Researchers measured GaAs (double donor, first ionization level, As on Ga site, for As antisite (EL2)) and found that its defect level above the valence band is 0.75 eV.

Researchers measured Si (donor, interstitial Cr-acceptor Al pair, for CrAl pair) and found that its defect level above the valence band is 0.49 eV.

When Si (0/+ transition, for vacancy) is measured, the defect level above the valence band is 0.05 eV.

Researchers measured Si (acceptor, for Au) and found that its defect level above the valence band is 0.62 eV.

When GaAs (donor, midgap level of diamagnetic two-electron state EL2 0, for As antisite-As interstitial pair (EL2)) is measured, the defect level above the valence band is 0.74 eV.

When GaAs (EL2, double donor, first ionisation (0/+), semi-insulating, for As antisite) is measured, the defect level above the valence band is 0.75 eV.

When SiC (4H, acceptor, thermal activation energy, heavily doped p-type substrate (1-2e18 cm-3), for Al) is measured, the defect level above the valence band is 0.2 eV.